[measured] UB2: pressure derivative of the bulk modulus = 3.8
[measured] Ir: pressure derivative of the bulk modulus = 4.8
[measured] Al (298 K): pressure derivative of the bulk modulus = 5.3
[measured] LiF: pressure derivative of the bulk modulus = 4.5
[measured] Cd (isothermal, 298 K): pressure derivative of the bulk modulus = 6.6
[measured] TiP2O7: pressure derivative of the bulk modulus = 6
[measured] RbCl (Fm-3m, rock salt, isothermal, 298 K): pressure derivative of the bulk modulus = 5.4
[measured] SrF2 (isothermal): pressure derivative of the bulk modulus = 5.2
[measured] Ti (ω): pressure derivative of the bulk modulus = 3.8
[measured] (Mg0.6Fe0.4)2SiO4 (Fd-3m, ringwoodite, isothermal): pressure derivative of the bulk modulus = 5.4
[measured] Se: pressure derivative of the bulk modulus = 5.8
[measured] GaSb (isothermal, 298 K): pressure derivative of the bulk modulus = 4.8
[measured] RbMnF3 (Pm-3m, cubic perovskite, adiabatic modulus, isothermal pressure derivative, 295 K): pressure derivative of the bulk modulus = 4.9
[measured] NaCl (adiabatic modulus): pressure derivative of the bulk modulus = 4.9
[measured] Pb (P63/mmc, hcp, high-pressure phase, extrapolated to zero pressure): pressure derivative of the bulk modulus = 5.2
[measured] Mg1.82Fe0.18SiO4 (ringwoodite, isothermal, KT0 fixed at 187 GPa, Anderson Au pressure scale): pressure derivative of the bulk modulus = 4.4
[measured] MnS (alabandite): pressure derivative of the bulk modulus = 3.3
[measured] Th (Birch equation fit, 298 K): pressure derivative of the bulk modulus = 3
[measured] Zr (isothermal): pressure derivative of the bulk modulus = 3.1
[measured] NaF: pressure derivative of the bulk modulus = 5.2
[measured] Mg1.76Fe0.24SiO4 (Fd-3m, ringwoodite, hydrous with 1.00 wt% H2O): pressure derivative of the bulk modulus = 6.2
[measured] BeSe: pressure derivative of the bulk modulus = 4
[measured] MgO (Birch-Murnaghan fit, 300 K): pressure derivative of the bulk modulus = 4.3
[measured] NaCl (Fm-3m, B1 (NaCl type), 302.65 K): pressure derivative of the bulk modulus = 5.7
[measured] Be4Si2O7(OH)2 (bertrandite): pressure derivative of the bulk modulus = 5.3
[measured] Fe (300 K): pressure derivative of the bulk modulus = 5.3
[measured] Y3Al5O12 (garnet): pressure derivative of the bulk modulus = 4.4
[measured] Fe3O4 (Fd-3m, powder, spinel, isothermal, 3rd-order Birch-Murnaghan fit, 298 K): pressure derivative of the bulk modulus = 4.5
[measured] NiO (bunsenite, bulk modulus fixed from ultrasonics): pressure derivative of the bulk modulus = 5
[measured] FeS (Pnma, MnP type, high-pressure phase, extrapolated to zero pressure, 298 K): pressure derivative of the bulk modulus = 5
[measured] CsBr (Pm-3m, CsCl structure): pressure derivative of the bulk modulus = 6
[measured] Sn (body-centered tetragonal, high-pressure phase, extrapolated to zero pressure): pressure derivative of the bulk modulus = 4.5